Reported measurements

Measurements on Zn4Si2O7(OH)2(H2O) (at 589 nm, calamine, least principal value) yield a refractive index of 1.6.

Measurements on AlN (at 500 nm, in the basal plane, 298 K) yield a refractive index of 2.2.

Measurements on AlN (film, wavelength 1-8 um) yield a refractive index of 2.1.

By experiment, one obtains for ZnSe (polycrystal, approximate, infrared transmission range) a refractive index of 2.4.

Measurements on Li2B4O7 (I41cd, at 589 nm, diomignite, in the basal plane) yield a refractive index of 1.6.

By experiment, one obtains for As2S3 (at 589 nm, middle principal value) a refractive index of 2.8.

Measurements on SiO2 (at 589 nm, quartz, unirradiated, in the basal plane) yield a refractive index of 1.5.

Measurements on SnO2 (film, at 633 nm, reactively sputtered tin oxide, about 22 nm thick) yield a refractive index of 1.9.